Measured properties

Na (Im-3m, film, (110) face, bcc, deposited on W(110), face not verified) | measured | work function 2.8 eV
Ni (mean of several measurements) | measured | work function 4.8 eV
Fe (ferrite) | measured | work function 4.5 eV
Nb ((100) face) | measured | work function 4.1 eV
Pr0.91La0.09B6 (effective thermionic work function, activated at 1923 K, bulk composition, 1873 K) | measured | work function 2.9 eV
ScB2 | measured | work function 3.8 eV
Fe (bcc) | measured | work function 4.7 eV
Mo (Im-3m, (100) face, bcc, effective Richardson work function, 1600 to 1900 K) | measured | work function 4.3 eV
Pt (approximate value) | measured | work function 5.7 eV
Cr2B (extrapolated to 0 K from linear high-temperature dependence) | measured | work function 2.5 eV
Ir ((110) face, fcc) | measured | work function 5.4 eV
Sm2O3 (effective work function, 1700 K) | measured | work function 3.2 eV